Measured properties

Fe (for Fe-Fe) by measurement -> bond length 2.49 Å
Ge0.5Si0.5 (film, alloy film on Si(001), for Ge-Si) by measurement -> bond length 2.38 Å
HBO2 (III, orthorhombic, in planar BO3 units, for B-O) by measurement -> bond length 1.37 Å
MgSiO3 (orthorhombic perovskite, shortest of six distances, for Si-O) by measurement -> bond length 1.783 Å
AmOCl (P4/nmm, PbFCl type, set of four equal M-Cl bonds, for Am-Cl) by measurement -> bond length 3.08 Å
K (bcc, for K-K) by measurement -> bond length 4.62 Å
RbBr (Fm-3m, NaCl type, for Rb-Br) by measurement -> bond length 3.43 Å
CdS (for Cd-S) by measurement -> bond length 2.53 Å
As4S4 (amorphous, for As-S) by measurement -> bond length 2.25 Å
SbCl3 (average of short bonds, for Sb-Cl) by measurement -> bond length 2.36 Å
CdSb (Pbca, shortest of three Cd-Sb distances, for Cd-Sb) by measurement -> bond length 2.8 Å
LuRuB2 (orthorhombic LuRuB2 type, within B2 dimer, for B-B) by measurement -> bond length 1.74 Å